Laboratory data

formula & method & density [g/cm³] \\
\hline
Na4K3Mg(CrO4)B24O39(OH)(H2O)12 (P-31c, iquiqueite, calculated from cell) & experiment & 2.1 \\
GeAs (I4mm, tetragonal high-pressure phase (distorted NaCl), quenched, X-ray density) & experiment & 6.1 \\
Pd0.4725Cu0.5275 & experiment & 11 \\
Ca (Fm-3m, fcc) & experiment & 1.5 \\
UFeC2 (tetragonal) & experiment & 12 \\
P4S7 & experiment & 2.2 \\
MgO (ceramic, bulk density of ceramic product) & experiment & 3.6 \\
Os (P63/mmc, hcp) & experiment & 23 \\
HfC (cubic) & experiment & 13 \\
S (orthorhombic (octahedral), specific gravity, given as a ratio to the prismatic form) & experiment & 2.1 \\
Sm2(SO4)3(H2O)8 (291 K) & experiment & 2.9 \\
K2SeO4 (Pnma, H1_6 type) & experiment & 3.1 \\